RbCl (Fm-3m, NaCl structure, from exciton energy shift) by measurement -> pressure slope of the gap 160 meV/GPa
PbSe (laser emission under pressure, 77 K) by measurement -> pressure slope of the gap -82 meV/GPa
CuInSe2 by measurement -> pressure slope of the gap 30 meV/GPa
GaAs (direct gap, linear term at zero pressure, optical absorption under pressure, 298 K) by measurement -> pressure slope of the gap 126 meV/GPa
HgTe (F-43m, zincblende, s-p gap of inverted band structure, 4 K) by measurement -> pressure slope of the gap 85 meV/GPa
GaP (amorphous, film, optical gap, sputtered, fully annealed) by measurement -> pressure slope of the gap 2 meV/GPa
ZnSnAs2 (absorption) by measurement -> pressure slope of the gap 82 meV/GPa
GaN (P63mc, wurtzite, shift of A free exciton line, average of several hydrostatic measurements) by measurement -> pressure slope of the gap 42 meV/GPa
InSb (direct, zone-centre minimum) by measurement -> pressure slope of the gap 142 meV/GPa
SiC (F-43m, 3C, indirect gap, linear coefficient from reanalysis with sublinear term, optical absorption under pressure) by measurement -> pressure slope of the gap -3.4 meV/GPa
GaP (indirect) by measurement -> pressure slope of the gap -14 meV/GPa
Te (direct, from exponential fit to pressure dependence, optical transmission) by measurement -> pressure slope of the gap -203.4 meV/GPa
YbSe (Fm-3m) by measurement -> pressure slope of the gap -98 meV/GPa
Cd0.95Mn0.05S (direct gap, linear coefficient of quadratic fit) by measurement -> pressure slope of the gap 37 meV/GPa
As2Se3 (amorphous, optical absorption edge, melt-quenched glass) by measurement -> pressure slope of the gap -130 meV/GPa
In0.53Ga0.47As (direct gap, photoluminescence, 80 K) by measurement -> pressure slope of the gap 109.5 meV/GPa
Cd3As2 (slope of the size of the inverted s-p gap E0 at zone centre, transport under pressure) by measurement -> pressure slope of the gap -57 meV/GPa
As2S3 (300 to 400 K) by measurement -> pressure slope of the gap -140 meV/GPa
CaWO4 (I41/a, scheelite, direct gap) by measurement -> pressure slope of the gap -2.1 meV/GPa
C60 (solid C60 (fullerite), optical absorption) by measurement -> pressure slope of the gap -140 meV/GPa
GaP (optical gap, hydrostatic, 298 K) by measurement -> pressure slope of the gap -11 meV/GPa
InP (film, direct gap, undoped n-type, photoluminescence, 5 K) by measurement -> pressure slope of the gap 79 meV/GPa
GaAs by measurement -> pressure slope of the gap 113 meV/GPa